Sb5O7I by measurement -> ferroelectric Curie temperature 438 K
TbMn2O5 by measurement -> ferroelectric Curie temperature 40 K
Sr0.75Ba0.25Nb2O6 (tetragonal) by measurement -> ferroelectric Curie temperature 333 K
Li0.1Na0.9NbO3 (ceramic, on cooling) by measurement -> ferroelectric Curie temperature 595 K
TbMnO3 (perovskite, at second magnetic transition) by measurement -> ferroelectric Curie temperature 28 K
TbMnO3 (polarization appears at second magnetic transition) by measurement -> ferroelectric Curie temperature 28 K
(NH4)2SO4 by measurement -> ferroelectric Curie temperature 224 K
CuCrO2 by measurement -> ferroelectric Curie temperature 23.6 K
Pb0.62Bi0.38Mg0.19Ti0.81O3 (tetragonal perovskite, approximate value) by measurement -> ferroelectric Curie temperature 800 K
CsH2AsO4 by measurement -> ferroelectric Curie temperature 143.3 K
YMnO3 (P63cm, hexagonal P63cm, approximate, onset of ferroelectricity) by measurement -> ferroelectric Curie temperature 1270 K
CuInP2S6 by measurement -> ferroelectric Curie temperature 315 K
Na2MgAlF7 by measurement -> ferroelectric Curie temperature 725 K
LiTaO3 (R3c) by measurement -> ferroelectric Curie temperature 950 K
KIO3 (highest of four listed transitions) by measurement -> ferroelectric Curie temperature 485 K
PbMg0.25Mn0.25Ta0.5O3 (ceramic, perovskite) by measurement -> ferroelectric Curie temperature 138 K